Reported measurements

composition & method & Curie temperature [K] \\
\hline
Ni (Fm-3m, fcc) & experiment & 627.2 \\
YGdTmGaFe4O12 (Ia-3d, film, garnet, LPE film, nominal composition) & experiment & 437 \\
MnFeP0.45As0.55 (first-order transition, on heating) & experiment & 307 \\
Zn0.3526Ni0.5620Cu0.1005Fe1.9899O4 (Fd-3m, spinel) & experiment & 637 \\
MnBi (NiIn2 type, quenched high-temperature phase) & experiment & 470 \\
BaCo2Fe16O27 (W-type) & experiment & 763 \\
Fe75P15C10 (amorphous, splat-cooled) & experiment & 596.5 \\
GdAl2 (in a field of 19 kOe) & experiment & 182 \\
Dy (bulk, approximate, spiral antiferromagnetic to ferromagnetic) & experiment & 85 \\
MnVO3 (triclinic ilmenite, phase I) & experiment & 70 \\
ErRh4B4 & experiment & 1 \\
Pr0.5Sr0.5MnO3 (I4/mcm, ferromagnetic metal to paramagnetic transition; antiferromagnetic below 140 K) & experiment & 254 \\
Fe75B20Zr5 (amorphous) & experiment & 569 \\
LiFeNi3TeO8 (spinel) & experiment & 218 \\
GdFeNi4 & experiment & 480 \\
Fe3C (cementite) & experiment & 485 \\